Reported measurements

composition & method & quadrupole splitting [mm/s] \\
\hline
YSr2Cu2.7Fe0.3O7 (doublet I, square-planar Cu(1) site; oxygen content nominal, for Fe, 298 K) & experiment & 1.71 \\
FeF3 (Fd-3m, pyrochlore, paramagnetic range, for Fe) & experiment & 0.22 \\
SrFe12O19 (M-type hexaferrite, 2b trigonal bipyramidal site, for Fe, 298 K) & experiment & 2.5 \\
NaFeF4 (crystalline, for Fe) & experiment & 0.69 \\